Diindium tritelluride is known to have a band gap of 1.0 eV.

Dialuminum tritelluride is a semiconductor. Its band gap is approximately 2.5 eV.

What is the band gap of bismuth telluroiodide? It is about 0.38 eV.

GeSbBiTe4 (E_g = 0.2 eV) is a narrow-gap material.

What is the band gap of Hg5In2Te8? It is 0.7 eV.

Gallium sesquitelluride is characterized by a band gap of 1.1 eV.